composition, source, unit cell
Cs4Sn5S12 (orthorhombic), lab-measured, "a = 14.232 Å, b = 13.161 Å, c = 16.372 Å"
Tl2Ba2Ca2Cu3O10 (tetragonal Tl-2223), lab-measured, "a = 3.85 Å, c = 35.9 Å"